Laboratory data

- Zn0.256Mn0.679Fe2.066O4 (Fd-3m, ceramic, spinel, octahedral B site, sextet B2; minor oxide additives, for Fe, 298 K): hyperfine field (experimental) 373.7 kOe
- Bi0.7La0.3FeO3 (powder, for Fe, 298 K): hyperfine field (experimental) 503 kOe